| composition | size of the valence band offset [eV], lab-measured |
|---|---|
| SiO2 (film, ALD film, with GaN, GaN's edge is higher) | 2.4 |
| ZnSe ((110) face, ZnSe grown on Ge near room temperature, with Ge) | 1.3 |
| CdTe (CdTe(111) film on WSe2(0001), with WSe2, CdTe's edge is higher) | 0.32 |
| AlSb (multiple quantum well, with GaSb) | 0.45 |
| Al2O3 (film, γ, Al2O3 by pulsed laser deposition, with Ga2O3, Ga2O3's edge is higher) | 0.5 |
| InP (Si overlayer on f substrate, with Si, Si's edge is higher) | 0.57 |
| ZnO ((0001) face, before Ar+ sputtering, with GaN, GaN's edge is higher) | 1 |
| InAs (with AlSb) | 0.13 |
| ZrO2 (with Ge) | 3.4 |
| SiC (not a direct junction; aligned via common SiO2 conduction band edge; (100)Si; same for all SiC polytypes and faces, with Si, Si's edge is higher) | 1.8 |